{"formula": "Ni0.28Cu0.2Zn0.52Mn0.25Fe1.75O4 (ceramic, sintered at 900 C, bulk density 5.213 g/cm3, slightly porous)", "source": "experimental", "saturation magnetisation [T]": 0.39}
{"formula": "BaNi2Fe16O27 (W-type hexagonal ferrite, 293 K)", "source": "experimental", "saturation magnetisation [T]": 0.41}
{"formula": "Fe3O4 (inverse spinel, 0 K)", "source": "experimental", "saturation magnetisation [T]": 0.64}
{"formula": "Fe0.492Co0.486V0.022", "source": "experimental", "saturation magnetisation [T]": 2.4}
{"formula": "FeNi (P4/mmm, film, L10, order parameter S about 0.5, buffer layer magnetisation subtracted)", "source": "experimental", "saturation magnetisation [T]": 1.4}
{"formula": "Mn0.58Zn0.42Fe2O4 (ceramic, saturation induction, sintered density 4.9 g/cm3)", "source": "experimental", "saturation magnetisation [T]": 0.45}
{"formula": "Y2.07Gd0.9Ho0.03Fe5O12 (polycrystal, garnet, 298 K)", "source": "experimental", "saturation magnetisation [T]": 0.12}
{"formula": "MnNi3 (Pm-3m, Cu3Au(L1_2) type, ordered, extrapolated to 0 K, highest reported value, 0 K)", "source": "experimental", "saturation magnetisation [T]": 1.1}
{"formula": "La0.2Lu1.6Sm0.6Ca0.6Ge0.6Fe4.4O12 (Ia-3d, film, garnet)", "source": "experimental", "saturation magnetisation [T]": 0.078}
{"formula": "Co67Ni3Fe4Mo2B12Si12 (amorphous)", "source": "experimental", "saturation magnetisation [T]": 0.77}
{"formula": "Ni0.2Co0.8 (hcp)", "source": "experimental", "saturation magnetisation [T]": 1.6}
{"formula": "Ni0.732Cu0.131Fe0.118Mo0.019 (72% Ni, 14% Cu, 3% Mo)", "source": "experimental", "saturation magnetisation [T]": 0.6}